Q: What diffusion prefactor D0 has been measured for GaAs (for Cu, 1073 to 1273 K)?
A: 0.0015 cm²/s.

Task: give the experimental result for Mo (for Fe, 1273 to 1623 K).
Answer: diffusion prefactor D0 0.15 cm²/s

Task: give the experimental result for Ti (beta, second of two exponential terms, for Nb, 1273 to 1923 K).
Answer: diffusion prefactor D0 20 cm²/s

Task: give the experimental result for Th (polycrystal, α, for Co).
Answer: diffusion prefactor D0 0.0005 cm²/s